compound, source, elastic constant C13 [GPa]
"TiO2 (tetragonal, 298 K)", lab-measured, 147
Al2SiO5 (sillimanite), lab-measured, 83
MgSiO3 (perovskite), lab-measured, 139
"Bi (trigonal, 293 K)", lab-measured, 24
GaN (hexagonal), lab-measured, 106
"Be (hexagonal, 150 K)", lab-measured, 12
"Mg (P63/mmc, hcp, 240 K)", lab-measured, 22
"Be2SiO4 (R-3, phenacite, 298 K)", lab-measured, 136
"U (α, 298 K)", lab-measured, 22
"C (P63/mmc, graphite, highly ordered pyrolytic graphite, in air, 298 K)", lab-measured, 15
Al2O3 (1300 K), lab-measured, 104
"SiO2 (α quartz, constant electric field)", lab-measured, 12
"Ti (P63/mmc, hcp, 298 K)", lab-measured, 69
KH2PO4 (tetragonal), lab-measured, 13
"Hf (P63/mmc, hcp, contains 4.1 mass% Zr, 173 K)", lab-measured, 66
La3Ga5SiO14 (langasite), lab-measured, 97
"GaPO4 (alpha-quartz type, 298 K)", lab-measured, 25
Mg (298 K), lab-measured, 21
MnF2 (100 K), lab-measured, 74
LiNbO3 (constant field), lab-measured, 75
ZnO (hexagonal), lab-measured, 94
(NH4)2BeF4 (190 K), lab-measured, 17
"Be3Al2Si6O18 (beryl, 298 K)", lab-measured, 118
Al2O3 (700 K), lab-measured, 108